Reported measurements

As measured, B (amorphous, 298 K) is found to have a formation enthalpy of 0.9 kcal/mol.
NH4Br (solid) was studied experimentally, and its formation enthalpy equals -65.35 kcal/mol.
CaS2O6(H2O)4 was studied experimentally, and its formation enthalpy equals -697 kcal/mol.
As measured, NH4NCO is found to have a formation enthalpy of -74.7 kcal/mol.
As measured, MnCO3 (amorphous, precipitated, from calorimetric data) is found to have a formation enthalpy of -207 kcal/mol.
CaCO3 (298 K) was studied experimentally, and its formation enthalpy equals -288.4 kcal/mol.
ZrCl3 (298.15 K) was studied experimentally, and its formation enthalpy equals -179 kcal/mol.
As measured, Ce2O3 (298 K) is found to have a formation enthalpy of -434.9 kcal/mol.